Measurements on Na2Mg2(Si2O5)3 (at 589 nm, middle principal value) yield a refractive index of 1.542. By experiment, one obtains for Pb3Si3O9 (at 589 nm, alamosite, middle principal value) a refractive index of 1.961. Measurements on MgSiO3 (at 589 nm, enstatite (orthorhombic), natural mineral, low-iron end, least principal value) yield a refractive index of 1.656. By experiment, one obtains for ZnO (powder, pigment, direction-averaged) a refractive index of 1.99. By experiment, one obtains for K2MoOS3(KCl) (at 660 nm, along b, 298 K) a refractive index of 1.904. By experiment, one obtains for Ge (at 400 nm) a refractive index of 4.02. By experiment, one obtains for CaSiO3 a refractive index of 1.61. By experiment, one obtains for Na2CO3(H2O)7 (at 589 nm, orthorhombic, middle principal value) a refractive index of 1.433. By experiment, one obtains for Rb2Fe(SO4)2(H2O)6 (at 431 nm, least principal value) a refractive index of 1.4917. Measurements on Mn3Al2(SiO4)3 (Ia-3d, at 589 nm, spessartite garnet, approximate, natural mineral) yield a refractive index of 1.8. By experiment, one obtains for ZnS (at 5300 nm, α (hexagonal), along c) a refractive index of 2.27. By experiment, one obtains for CaCO3 (R-3c, at 2100 nm, calcite, along c) a refractive index of 1.4749.